Measured properties

composition & method & magnetic order \\
\hline
UGa2 & experiment & ferromagnetic \\
CuMn2O4 & experiment & ferrimagnetic \\